Reported measurements

Task: give the experimental result for In2Se3.
Answer: heat capacity 126 J/(mol K)

Q: What heat capacity has been measured for Cr7C3 (298.15 K)?
A: 209 J/(mol K).

Task: give the experimental result for SiO2 (amorphous, fused silica, 298 K).
Answer: heat capacity 42 J/(mol K)

Q: What heat capacity has been measured for In (273 K)?
A: 26 J/(mol K).

Task: give the experimental result for HgCl2 (298 K).
Answer: heat capacity 74 J/(mol K)

Task: give the experimental result for Sb (293 to 373 K).
Answer: heat capacity 25 J/(mol K)

Task: give the experimental result for Na (mean over range, 273 to 373 K).
Answer: heat capacity 30 J/(mol K)

Task: give the experimental result for Ce (298 K).
Answer: heat capacity 25 J/(mol K)

Task: give the experimental result for Zn (source labels it c_v, 300 K).
Answer: heat capacity 26 J/(mol K)

Task: give the experimental result for Zr (293 K).
Answer: heat capacity 25 J/(mol K)

Q: What heat capacity has been measured for Li (Im-3m, bcc, 298.15 K)?
A: 25 J/(mol K).

Task: give the experimental result for KCl (Fm-3m, sylvite, 298 K).
Answer: heat capacity 51 J/(mol K)

Q: What heat capacity has been measured for In?
A: 29 J/(mol K).

Task: give the experimental result for CaF2 (at 273 or 293 K).
Answer: heat capacity 71 J/(mol K)

Q: What heat capacity has been measured for NaCl?
A: 52 J/(mol K).

Q: What heat capacity has been measured for Er (298.15 K)?
A: 28 J/(mol K).

Task: give the experimental result for Cu (mean over the temperature range, 293 to 373 K).
Answer: heat capacity 25 J/(mol K)

Q: What heat capacity has been measured for Gd3Sc2Ga3O12?
A: 434 J/(mol K).

Q: What heat capacity has been measured for Rb (Im-3m, bcc, 273 K)?
A: 29 J/(mol K).

Q: What heat capacity has been measured for UB2 (hexagonal)?
A: 55 J/(mol K).

Q: What heat capacity has been measured for ZrN?
A: 40 J/(mol K).

Q: What heat capacity has been measured for MnO (298 K)?
A: 45 J/(mol K).

Q: What heat capacity has been measured for SbCl3 (orthorhombic)?
A: 108 J/(mol K).

Q: What heat capacity has been measured for LiTaO3?
A: 102 J/(mol K).